Reported measurements

IrGe (B31) by measurement -> unit cell a = 5.6 Å, b = 3.493 Å, c = 6.29 Å
Co(NH3)6(SO4)(ClO4) (Fm-3m, K2PtCl6 type) by measurement -> unit cell a = 10.95 Å
Ni(OH)1.62Cl0.38 (P-3m1, C6 type) by measurement -> unit cell a = 3.16 Å, c = 5.44 Å
FeN (P63/mmc, NiAs type, idealized composition, at 0.1 MPa after high-pressure synthesis) by measurement -> unit cell a = 2.8 Å, c = 5.015 Å